Experimental results

When C (film, 12-layer graphene, to h-diamane (sp3), exfoliated 12-layer film, on compression, 298 K) is measured, the transition pressure is 19 GPa.
When GaN (P63mc, wurtzite, to rocksalt, onset on compression, sluggish reverse transformation, 750 K) is measured, the transition pressure is 52 GPa.
When HgTe (HgS type (B9), to B1 (NaCl type), 298 K) is measured, the transition pressure is 8 GPa.
When BaTe is measured, the transition pressure is 4.9 GPa.